In the laboratory, GeS3 (amorphous) shows a density of 2.5 g/cm³.